Laboratory data

When BeAl2O4 (at 589 nm, chrysoberyl, least principal value) is measured, the refractive index is 1.7.
When Ge (at 5000 nm) is measured, the refractive index is 4.
When MgSiO3 (at 589 nm, clinoenstatite, synthetic, least principal value) is measured, the refractive index is 1.7.
Researchers measured ZnO (at 589 nm, mean index, pigment) and found that its refractive index is 2.
When CeO2 (film, at 2000 nm) is measured, the refractive index is 1.9.
When KH2PO4 (at 579.065 nm, tetragonal, along c) is measured, the refractive index is 1.5.
Researchers measured Si (at 9200-11800 nm) and found that its refractive index is 3.4.
Researchers measured BeO (powder, fired at 1300 C) and found that its refractive index is 1.7.
Researchers measured NaSi2AlO6(H2O)3 (at 589 nm, least principal value) and found that its refractive index is 1.5.
Researchers measured PbB4O7 (Pmn21, at 589 nm, higher of two listed indices) and found that its refractive index is 1.9.
When SrWO4 (I41/a, at 435.8 nm, scheelite, in the basal plane) is measured, the refractive index is 1.9.
Researchers measured Sr2SiO4(H2O) (at 589 nm, greatest principal value) and found that its refractive index is 1.6.
When ZnS (F-43m, at 1400 nm, sphalerite, synthetic) is measured, the refractive index is 2.3.
Researchers measured Ca2P2O7 (biaxial) and found that its refractive index is 1.6.
Researchers measured PbTiO3 (n_infinity, electronic long-wavelength limit, in the basal plane) and found that its refractive index is 2.5.
When As4S4 (P21/c, at 589 nm, realgar, middle principal value) is measured, the refractive index is 2.7.
When KMnO4 (Pnma, at 589 nm, orthorhombic, H0_2) is measured, the refractive index is 1.6.
When Al2SiO5 (at 589 nm, andalusite, single listed index) is measured, the refractive index is 1.6.
Researchers measured GaP (at 488 nm) and found that its refractive index is 3.6.
When Ca4Al2Fe2O10 (at 589 nm, celite, greatest principal value) is measured, the refractive index is 2.1.
When NaAlSiO4 (at 589 nm, nepheline (hexagonal), along c) is measured, the refractive index is 1.5.
When NaCl (at 903 nm) is measured, the refractive index is 1.5.
When NH4H2PO4 (at 529.1 nm, along c) is measured, the refractive index is 1.5.
When SiC (at 589 nm, α, middle principal value) is measured, the refractive index is 2.6.